Reported measurements

formula	cohesive energy (measured) [kJ/mol]
Pu (atomization enthalpy of standard state, 298 K)	364.4
Li (enthalpy of atomization at 25 °C, 298 K)	162
Zn (sublimation enthalpy at 298 K, 298 K)	130.4
Ra (enthalpy of atomization at 298.15 K, 298.15 K)	159
Yb (enthalpy of atomization at 298 K, 298 K)	152.3
Al (standard enthalpy of atomisation at 298 K, 298 K)	330
Pt (Fm-3m, fcc, standard enthalpy of atomisation)	564
Re (atomisation enthalpy at 298 K, 298 K)	774
Cu (bulk heat of sublimation)	337.4
Al (Fm-3m, fcc, sublimation enthalpy)	327
Ni (standard atomisation enthalpy at 298 K, 298 K)	430
Ru (enthalpy of atomization at 298 K, 298 K)	640
Zn (distorted hcp, atomisation enthalpy at 298 K, 298 K)	130.5
Ir (atomisation enthalpy at 298.15 K, 298.15 K)	665
Tl (standard enthalpy of atomization)	182.2
Bi (enthalpy of atomisation at 298.15 K, 298 K)	208.8
Fe (heat of atomization at 25 C, 298 K)	416
Cr (atomisation enthalpy at 298 K from standard-state element, 298 K)	397.48
Tl (sublimation enthalpy to atoms at 298 K, 298 K)	182.21
P (enthalpy of atomisation)	314.6
Ni (Fm-3m, A1 (fcc), enthalpy of sublimation at 298 K, 298 K)	430.1
C (atomisation enthalpy at 298 K, from standard state, 298 K)	716.67
C (graphite, standard enthalpy of atomisation)	714
Be (atomization enthalpy at 0 K, 0 K)	320